In the laboratory, Ni (sublimation enthalpy at 25 C, 298 K) shows a cohesive energy of 425 kJ/mol.
In the laboratory, Ga (atomisation enthalpy at 298.15 K, 298 K) shows a cohesive energy of 277 kJ/mol.